## BiVO4 (C2/c, clinobisvanite, from X-ray cell)
Experimental results
density: 6.95 g/cm³

## AlAsO4 (trigonal, 293 K)
Experimental results
density: 3.36 g/cm³

## Ga9S8Br11 (P2/m, monoclinic)
Experimental results
density: 3.2 g/cm³

## IBr (273 K)
Experimental results
density: 4.415 g/cm³

## MoS2 (P63/mmc, film, 2H, PLD film 14 nm thick, laser energy density 100 mJ/cm2)
Experimental results
density: 5.143 g/cm³

## WOF4 (monoclinic, 298 K)
Experimental results
density: 5.07 g/cm³

## Na2Mg(B6O8(OH)4)2(H2O)4 (P21/c, aristarainite)
Experimental results
density: 2.027 g/cm³

## LaMn0.5Ru0.5O3 (perovskite, X-ray density)
Experimental results
density: 7.3 g/cm³

## Dy2S3 (monoclinic, 298 K)
Experimental results
density: 6.08 g/cm³

## Ce (beta, 293 K)
Experimental results
density: 6.688 g/cm³

## DySnSe2 (orthorhombic)
Experimental results
density: 7.02 g/cm³

## PbS (Fm-3m, galena)
Experimental results
density: 7.59 g/cm³